Fe0.951Si0.049 (cubic, adiabatic, 298 K) | measured | elastic constant C11 219.8 GPa
NaCl (halite, 1050 K) | measured | elastic constant C11 23.18 GPa
InAs (adiabatic, 298 K) | measured | elastic constant C11 83.3 GPa
MgAl2O4 (spinel, 293 K) | measured | elastic constant C11 282.9 GPa